Measured properties

Experiment gives MgFe2O4 (Fd-3m, polycrystal, spinel, quenched from 1200 C) a saturation moment per atom of 0.306 μB.
Experiment gives Sm3Co11B4 (P6/mmm) a saturation moment per atom of 0.363 μB.
Experiments find that Gd has a saturation moment per atom of 7.55 μB.
Experiments find that TmCuSi (P63/mmc, Ni2In type) has a saturation moment per atom of 2.03 μB.
Experiment gives Co2MnGe (5 K) a saturation moment per atom of 1.25 μB.
Experiment gives Fe3Ge (P63/mmc, Ni3Sn type) a saturation moment per atom of 1.43 μB.
Experiment gives ZrZn2 (polycrystal, zero field, extrapolated from 2-4 T) a saturation moment per atom of 0.0523 μB.
Experiment gives Cu2MnAl (Heusler) a saturation moment per atom of 0.875 μB.
Experiments find that Co (extrapolated to 0 K and infinite field, 0 K) has a saturation moment per atom of 1.71 μB.
Experiment gives Fe a saturation moment per atom of 2.21 μB.
Experiments find that TmNi4B (at 9 T, 1.5 K) has a saturation moment per atom of 0.75 μB.
Experiments find that Y2Fe14B (300 K) has a saturation moment per atom of 1.53 μB.
Experiments find that CrO2 (P42/mnm, rutile) has a saturation moment per atom of 0.69 μB.
Experiments find that Co2VSn (Fm-3m, L2_1 Heusler) has a saturation moment per atom of 0.302 μB.
Experiment gives MnFe2O4 (Fd-3m, polycrystal, spinel, in 70 kOe field, 5 K) a saturation moment per atom of 0.629 μB.
Experiment gives Co (hcp, total moment, extrapolated to 0 K, 0 K) a saturation moment per atom of 1.72 μB.